## InSb (298.15 K)
Lab-measured results
formation enthalpy: -30 kJ/mol

## CaCl2 (Pnnm, CaCl2 type)
Lab-measured results
formation enthalpy: -796 kJ/mol

## FeSO4(H2O)7 (298 K)
Lab-measured results
formation enthalpy: -3010 kJ/mol

## MnS (298 K)
Lab-measured results
formation enthalpy: -214 kJ/mol

## Tl2O3 (298 K)
Lab-measured results
formation enthalpy: -390 kJ/mol

## NH4H2PO4 (relative to white phosphorus, 298.15 K)
Lab-measured results
formation enthalpy: -1450 kJ/mol

## TaF5 (monoclinic)
Lab-measured results
formation enthalpy: -1900 kJ/mol

## CaSi2O5(H2O)2 (okenite, 298 K)
Lab-measured results
formation enthalpy: -3140 kJ/mol

## MoO3 (298 K)
Lab-measured results
formation enthalpy: -756 kJ/mol

## BiBr3
Lab-measured results
formation enthalpy: -264 kJ/mol

## Zn(HSeO3)2(H2O)2 (approximate, derived from dissolution enthalpy, 298 K)
Lab-measured results
formation enthalpy: -1780 kJ/mol

## K2SO4 (298 K)
Lab-measured results
formation enthalpy: -1430 kJ/mol